compound, source, thermal conductivity [W/(m K)]
"CoP3 (polycrystal, skutterudite, hot-pressed, 97.5% dense, 298 K)", experimental, 26
"Si3N4 (ceramic, hot isostatically pressed, dense)", experimental, 32
Be (1072 K), experimental, 88
U0.8Pu0.2N (1000 K), experimental, 18
ZrSi2 (298 K), experimental, 13
Cu (unreinforced metal), experimental, 391
"Cu (electrolytic tough pitch, commercial purity, 298 K)", experimental, 388
"Cu (RRR=100, 160 K)", experimental, 415
"Nb (normal state, typical, depends on purity, 1 K)", experimental, 25
"Al2O3 (ceramic, packaging-grade alumina)", experimental, 22
"Ag (99.9% pure, 173 K)", experimental, 419
AlN (373 K), experimental, 203